[measured] SbSBr: ferroelectric Curie temperature = 23 K